Reported measurements

Experiments find that SiC (P63mc, 6H, acceptor, first of three split levels, for Al) has a defect level above the valence band of 0.28 eV.
Experiments find that In0.53Ga0.47As (acceptor, Fe2+/Fe3+ level, for Fe) has a defect level above the valence band of 0.39 eV.
Experiment gives SrTiO3 (acceptor, Fe3+ on Ti site, from linear fit in temperature, for Fe, 1273 K) a defect level above the valence band of 0.49 eV.
Experiments find that CdSe (donor (0/+), substitutional on cation site, for Ni) has a defect level above the valence band of 0.32 eV.